Laboratory data

## Cr (at least 99.9% pure, 6 K)
Experimental results
thermal conductivity: 2.38 W/(cm K)